Laboratory data

Experiments find that CuZn (bcc, ordered) has an elastic constant C12 of 110 GPa.